Reported measurements

PbYb0.25Nb0.25Ti0.5O3 (perovskite, approximate, at morphotropic phase boundary) | measured | ferroelectric Curie temperature 360 °C
PbZn0.3033Nb0.6067Ti0.09O3 | measured | ferroelectric Curie temperature 175 °C
Na0.5K0.5NbO3 (ceramic, orthorhombic perovskite, hot pressed) | measured | ferroelectric Curie temperature 420 °C
K0.5Na0.5NbO3 (ceramic, approximate) | measured | ferroelectric Curie temperature 420 °C
Pb0.98Bi0.02Zr0.49Ti0.49Zn0.01Mn0.01O3 (ceramic) | measured | ferroelectric Curie temperature 357 °C
LiNbO3 | measured | ferroelectric Curie temperature 1195 °C
BaTiO3 (ceramic, La-doped, approximate) | measured | ferroelectric Curie temperature 125 °C
RbTiOPO4 | measured | ferroelectric Curie temperature 789 °C
LiTaO3 (near-stoichiometric, Li/(Ta+Li) = 49.9%) | measured | ferroelectric Curie temperature 684 °C
BaTiO3 (ceramic, hot-pressed at 1100 C, 30 MPa, grain size 0.9 um) | measured | ferroelectric Curie temperature 107.5 °C
Ba6FeNb9O30 | measured | ferroelectric Curie temperature -140 °C
LiNbO3 (lithium niobate type) | measured | ferroelectric Curie temperature 1210 °C
K7.9Na13.0Ba79.1Nb179.1O537.3 (tungsten bronze) | measured | ferroelectric Curie temperature 548 °C
K0.47Na0.47Li0.06NbO3 (ceramic) | measured | ferroelectric Curie temperature 460 °C
Bi3.6Nd0.4Ti3O12 (ceramic) | measured | ferroelectric Curie temperature 521 °C
BaTiO3 (cubic to tetragonal on cooling) | measured | ferroelectric Curie temperature 120 °C
Ba0.75Sr0.25Nb2O6 (tungsten bronze, approximate) | measured | ferroelectric Curie temperature 205 °C
BaTiO3 (ceramic, commercial piezoceramic grade, possibly modified) | measured | ferroelectric Curie temperature 115 °C
Sr0.59Ba0.41Nb2O6 (tetragonal tungsten bronze) | measured | ferroelectric Curie temperature 78 °C
WO3 (on cooling, from antiferroelectric phase) | measured | ferroelectric Curie temperature -50 °C
Na0.9Ba0.1Nb0.9Ti0.1O3 (ceramic, perovskite) | measured | ferroelectric Curie temperature 235 °C
Li0.4845Nb0.5155O1.531 (congruent LiNbO3, undoped) | measured | ferroelectric Curie temperature 1137 °C
AgNa(NO2)2 | measured | ferroelectric Curie temperature 38 °C
(KNbO3)0.313(LiNbO3)0.093(BaNb2O6)0.594 (TPTB (tungsten bronze type)) | measured | ferroelectric Curie temperature 457 °C
LiTaO3 (rhombohedral) | measured | ferroelectric Curie temperature 660 °C
SrBi2Ta2O9 (layer-structure oxide) | measured | ferroelectric Curie temperature 335 °C
PbTiO3 (tetragonal to cubic) | measured | ferroelectric Curie temperature 490 °C
BaBi4Ti4O15 (ceramic) | measured | ferroelectric Curie temperature 415 °C
PbTiO3 (film, sputtered on sapphire at 580 C, from dielectric anomaly) | measured | ferroelectric Curie temperature 490 °C
(K0.45Na0.55Nb0.96Sb0.04O3)0.965(Bi0.5Na0.5HfO3)0.035 (ceramic) | measured | ferroelectric Curie temperature 242 °C
LiTaO3 (approximate value) | measured | ferroelectric Curie temperature 665 °C
(NH4)In(SO4)2(H2O)12 | measured | ferroelectric Curie temperature -146 °C